Values from experiment

| compound | thermal conductivity [W/(m K)], measured |
|---|---|
| Ir (1200 K) | 120 |
| SrB6 (293 K) | 26.4 |
| C (diamond, 288 K) | 990 |
| PbTiO3 (tetragonal, 300 K) | 4 |
| ZrC (1673 K) | 38.5 |
| Al2O3 | 27.2 |
| CoAs3 (polycrystal, skutterudite, hot-pressed, 99.6% dense, 298 K) | 12.5 |
| Cu (bulk, 298 K) | 400 |
| Al2O3 (ceramic, translucent, 0.1% MgO, under 0.5% porosity, 298 K) | 30 |
| BeO (ceramic, approximate value) | 216 |
| NbB2 (ceramic, pressed and sintered, 298 K) | 17 |
| SiO2 (quartz, in the basal plane, 298 K) | 6.5 |
| Sn (commercially pure, at 60% of melting temperature) | 68 |
| Nb (polycrystal, 573.2 K) | 58 |
| Ni (fcc, 298 K) | 90.7 |
| Al2O3 (ceramic, 99.9% alumina, translucent, 3.99 g/cm3, 293 K) | 39.7 |
| GaN (HVPE bulk grown on sapphire, substrate removed, dislocation density about 1e6 cm-2, 298 K) | 265 |
| NaF (Fm-3m, 250 K) | 22 |
| C (diamond, type IIb, 100 K) | 5650 |
| UO2 (ceramic, 773 K) | 5.1 |
| Zn (pure, 83 K) | 134 |
| Al (0.3% impurities, 223 K) | 232 |
| SiC (ceramic, sintered, typical value, 298 K) | 71 |
| PbTe (doped thermoelectric material, typical value over temperature range, 323 to 823 K) | 1.4 |